| formula | unit cell, experimental |
|---|---|
| NaSb (monoclinic) | a = 6.8 Å, b = 6.34 Å, c = 12.48 Å |
| Al69.5Pd20Os10.5 (2/1 cubic approximant) | a = 20 Å |
| BaFe12O19 (P63/mmc, magnetoplumbite (M-type), 298 K) | a = 5.893 Å, c = 23.194 Å |
| ThO2 (cF12) | a = 5.59 Å |
| Ni (film, Ni coating on stainless steel, before CVD) | a = 3.517 Å |
| AlO2H (orthorhombic) | a = 4.409 Å, b = 9.409 Å, c = 2.846 Å |
| YIr2 (Fd-3m, MgCu2 type (C15)) | a = 7.526 Å |
| UOS (tP6) | a = 3.84 Å |
| Y2Al0.6Si2.4O3.6N3.4 (tetragonal) | a = 7.629 Å, c = 4.929 Å |
| Gd5Fe2B6H6.5 (R-3m, 298 K) | a = 5.425 Å, c = 24.51 Å |
| Ho3InN (cubic) | a = 4.761 Å |
| Rb8Th(MoO4)6 (monoclinic) | a = 10.725 Å, b = 6.018 Å, c = 8.123 Å |
| Co (Fm-3m, β, fcc, 298 K) | a = 3.552 Å |
| H6K3Al5(PO4)8(H2O)18 (taranakite) | a = 8.71 Å |
| LiLa(MoO4)2 (I41/a, H0_4 type) | a = 5.32 Å, c = 11.69 Å |
| Mn2N0.86 (P6322, hexagonal) | a = 4.892 Å, c = 4.554 Å |
| AgCuSe (orthorhombic, 293 K) | a = 4.105 Å, b = 20.35 Å, c = 6.31 Å |
| TiSb (P63/mmc, B8_1) | a = 4.115 Å, c = 6.264 Å |
| RbHSO4 (orthorhombic) | a = 4.6 Å, b = 14.75 Å |
| Na1.5SmGeSe4.25 (monoclinic, 100 K) | a = 22.508 Å, b = 11.031 Å, c = 6.826 Å |
| Mo4P3 | a = 12.428 Å, b = 3.158 Å, c = 20.44 Å |
| Ir3Ti (Pm-3m, L1_2) | a = 3.847 Å |
| DyB66 | a = 23.45 Å |
| Ta38WO98 (orthorhombic) | a = 6.188 Å, b = 69.57 Å, c = 3.88 Å |